Reported measurements

By experiment, one obtains for ZnO (bulk) an elastic constant C11 of 209 GPa.
Measurements on KCl (sylvite, 298 K) yield an elastic constant C11 of 40.5 GPa.
Measurements on (ZrO2)0.8(Y2O3)0.2 (cubic) yield an elastic constant C11 of 373 GPa.
Measurements on InAs (300 K) yield an elastic constant C11 of 83.3 GPa.
Measurements on PbS (Fm-3m, rock salt) yield an elastic constant C11 of 139 GPa.
Measurements on RbBr (Fm-3m, NaCl type, 298 K) yield an elastic constant C11 of 31.4 GPa.
Measurements on Kr (solid, 115 K) yield an elastic constant C11 of 2.85 GPa.
By experiment, one obtains for Be3Al2Si6O18 (P6/mcc, beryl, 298 K) an elastic constant C11 of 304.2 GPa.
By experiment, one obtains for Mo3Si an elastic constant C11 of 505 GPa.
By experiment, one obtains for V (cubic, 200 K) an elastic constant C11 of 229.51 GPa.
Measurements on Mg1.834Fe0.166SiO4 (olivine) yield an elastic constant C11 of 324 GPa.
By experiment, one obtains for KAl3Si3O10(OH)2 (muscovite, 298 K) an elastic constant C11 of 184.3 GPa.
Measurements on Al (Fm-3m, fcc, adiabatic, 300 K) yield an elastic constant C11 of 106.43 GPa.
Measurements on NaCl (cubic, 298 K) yield an elastic constant C11 of 49 GPa.
By experiment, one obtains for Al68.7Pd21.7Mn9.6 (icosahedral quasicrystal) an elastic constant C11 of 216 GPa.
By experiment, one obtains for MnO (Fm-3m, manganosite, 298 K) an elastic constant C11 of 223.5 GPa.